Laboratory data

Experiments find that H3PO3 (Pna21, covalent O-H bond, for O-H) has a bond length of 1.01 Å.